Experimental results

According to lab measurements, Sr(NO3)2(H2O)4 has a density of 2.249 g/cm³.
According to lab measurements, Zn has a density of 7.11 g/cm³.
According to lab measurements, Ba6Y2Al4O15 (theoretical full density) has a density of 5.29 g/cm³.
In the laboratory, Al2Si4O10(OH)2 (pyrophyllite) shows a density of 2.79 g/cm³.
In the laboratory, K2LiAlH6 shows a density of 1.571 g/cm³.
According to lab measurements, K2LaCl5 (Ce-doped) has a density of 2.9 g/cm³.
In the laboratory, SnF2 (C2/c, monoclinic) shows a density of 4.87 g/cm³.
According to lab measurements, Al2SiO5 (P-1, kyanite) has a density of 3.58 g/cm³.
In the laboratory, Cr5S6 (trigonal) shows a density of 4.26 g/cm³.
According to lab measurements, NH4Cl (solid, 298 K) has a density of 1.5 g/cm³.
According to lab measurements, Eu (bcc, 293 K) has a density of 5.245 g/cm³.
In the laboratory, CaPb(OH)6 (Pn-3, powder, cubic, ReO3 derivative, measured density, not X-ray) shows a density of 4.16 g/cm³.
According to lab measurements, KCl (295 K) has a density of 1.9874 g/cm³.
According to lab measurements, LaS2 has a density of 4.9 g/cm³.
According to lab measurements, U6Mn (body-centered tetragonal) has a density of 17.8 g/cm³.
According to lab measurements, AlPO4(H2O)2 (variscite, specific gravity) has a density of 2.52 g/cm³.
According to lab measurements, Cu2Cl(OH)3 (atacamite, specific gravity) has a density of 3.8 g/cm³.
In the laboratory, Cs2NaLaBr6 (elpasolite, approximate value, Ce-doped) shows a density of 3.9 g/cm³.
In the laboratory, Lu (hcp) shows a density of 9.841 g/cm³.
According to lab measurements, Pb4FeSb6S14 (P21/c, jamesonite, specific gravity of mineral) has a density of 5.6 g/cm³.
In the laboratory, TlFeS2 (raguinite, measured specific gravity) shows a density of 6.4 g/cm³.
In the laboratory, Re2B5 shows a density of 13.433 g/cm³.
In the laboratory, Ta2O5 (orthorhombic) shows a density of 8.27 g/cm³.
According to lab measurements, BeAl2O4 (chrysoberyl, synthetic alexandrite, flux-grown, Cr-doped) has a density of 3.73 g/cm³.
According to lab measurements, MnI2 (P-3m1, CdI2 type) has a density of 5.04 g/cm³.
In the laboratory, PbFe6(SO4)4(OH)12 (plumbojarosite) shows a density of 3.7 g/cm³.
According to lab measurements, Si3N4 has a density of 3.247 g/cm³.
In the laboratory, ZnCl2 (I-42d, α) shows a density of 2.91 g/cm³.
According to lab measurements, Fe2TiO5 (Cmcm, pseudobrookite) has a density of 4.406 g/cm³.
In the laboratory, Ca3Si2O7 (rankinite, 298 K) shows a density of 2.988 g/cm³.
According to lab measurements, LaF3 (doped with 10 mol% Ce) has a density of 5.89 g/cm³.
According to lab measurements, ZnCO3 (298 K) has a density of 4.348 g/cm³.